As measured, Si3N4 (amorphous, film, LPCVD silicon nitride, approximate, stoichiometry may vary) is found to have a density of 3.1 g/cm³.

Ca3Fe4(OH)6(H2O)3(AsO4)4 (C2/c, arseniosiderite, calculated from X-ray cell) was studied experimentally, and its density equals 3.6 g/cm³.

As measured, CaBe(PO4)(OH) (P21/c, hydroxyl-herderite) is found to have a density of 3 g/cm³.

Al(OH)3 (gibbsite) was studied experimentally, and its density equals 2.4 g/cm³.

P (red, cubic, 298 K) was studied experimentally, and its density equals 2.4 g/cm³.

WC (given as specific gravity) was studied experimentally, and its density equals 16 g/cm³.

Al2O3 (sapphire, whisker) was studied experimentally, and its density equals 4 g/cm³.

CaPb3Al2Si10O24(OH)6 (wickenburgite) was studied experimentally, and its density equals 3.9 g/cm³.

Na2Si4O8(OH)2(H2O)4 (P21/c, makatite, calculated from X-ray cell) was studied experimentally, and its density equals 2 g/cm³.

As measured, Cs2LiYCl6 (Fm-3m, elpasolite, Ce-doped) is found to have a density of 3.3 g/cm³.

As measured, Ta2O5 (α (tetragonal), 296 K) is found to have a density of 8.4 g/cm³.

As measured, Ti (commercial purity, 298 K) is found to have a density of 4.5 g/cm³.

KAl2(PO4)2(OH)(H2O)4 (minyulite, specific gravity) was studied experimentally, and its density equals 2.5 g/cm³.

As measured, Bi2PdO4 (P4/ncc, tetragonal, Bi2CuO4 type, X-ray density) is found to have a density of 8.9 g/cm³.

Yb2Si2O7 (keiviite, monoclinic) was studied experimentally, and its density equals 6.2 g/cm³.

ZrSiO4 (zircon, natural gem, colourless, Sri Lanka) was studied experimentally, and its density equals 4.7 g/cm³.

U3O8 (orthorhombic, 298 K) was studied experimentally, and its density equals 8.4 g/cm³.

As measured, NaHSO4(H2O) (monoclinic, 286.65 K) is found to have a density of 2.1 g/cm³.

Y3Al5O12 (170 K) was studied experimentally, and its density equals 4.6 g/cm³.

As measured, NiCl2(H2O)6 (nickelbischofite) is found to have a density of 1.9 g/cm³.

As measured, Ag0.9378Pd0.0622 (298 K) is found to have a density of 11 g/cm³.

As measured, Ag7As0.86Sb0.14S6 (billingsleyite, natural mineral) is found to have a density of 5.9 g/cm³.

MgSiO3 (ilmenite, 298 K) was studied experimentally, and its density equals 3.8 g/cm³.

Ca(PO3)2 (amorphous, melt-quenched glass) was studied experimentally, and its density equals 2.6 g/cm³.